Laboratory data

S (α) | experimental | elastic constant C22 13 GPa
CaMgSiO4 (monticellite (olivine), 298 K) | experimental | elastic constant C22 150 GPa
(NH4)2BeF4 (190 K) | experimental | elastic constant C22 22 GPa
Mg2GeO4 (olivine, 298 K) | experimental | elastic constant C22 187 GPa
Mg1.8Fe0.2SiO4 (olivine, natural San Carlos olivine, 298 K) | experimental | elastic constant C22 196 GPa
NH4LiSO4 (II, 285.15 K) | experimental | elastic constant C22 44 GPa
Fe2SiO4 (fayalite, 360 K) | experimental | elastic constant C22 169 GPa
NaMgF3 (perovskite, 298 K) | experimental | elastic constant C22 147 GPa
KAlSi3O8 (feldspar (microcline), monoclinic setting, 298 K) | experimental | elastic constant C22 171 GPa